{"formula": "Ba7.65Ga14.42Si31.93 (Pm-3n, polycrystal, type-I clathrate, spark plasma sintered sample, 298 K)", "source": "lab-measured", "density [g/cm³]": 4.287}
{"formula": "PbO2", "source": "lab-measured", "density [g/cm³]": 9.3}
{"formula": "Mg6Fe(OH)13CO3(H2O)4 (brugnatellite)", "source": "lab-measured", "density [g/cm³]": 2.07}
{"formula": "SiO2 (β-quartz, high-temperature form)", "source": "lab-measured", "density [g/cm³]": 2.51}
{"formula": "NaAlSi3O8 (low albite)", "source": "lab-measured", "density [g/cm³]": 2.62}
{"formula": "Lu2O3 (ceramic, Eu,Tb-doped scintillator)", "source": "lab-measured", "density [g/cm³]": 9.4}
{"formula": "LiMn2O4 (film, spinel, approximate, dense 300 nm PLD film)", "source": "lab-measured", "density [g/cm³]": 4.3}
{"formula": "NiAs (P63/mmc, niccolite)", "source": "lab-measured", "density [g/cm³]": 7.5}
{"formula": "PbWO4", "source": "lab-measured", "density [g/cm³]": 8.52}
{"formula": "CuAlSnS4 (Fd-3m, spinel)", "source": "lab-measured", "density [g/cm³]": 4.171}
{"formula": "MoSi2", "source": "lab-measured", "density [g/cm³]": 6.29}
{"formula": "Ca3ZrSi2O9 (P21/c, baghdadite, synthetic)", "source": "lab-measured", "density [g/cm³]": 3.46}
{"formula": "ZnTe", "source": "lab-measured", "density [g/cm³]": 5.65}
{"formula": "Re2O5 (tetragonal)", "source": "lab-measured", "density [g/cm³]": 7}
{"formula": "Zr (commercially pure, grade 702)", "source": "lab-measured", "density [g/cm³]": 6.5}
{"formula": "Ga (orthorhombic, 298 K)", "source": "lab-measured", "density [g/cm³]": 5.93}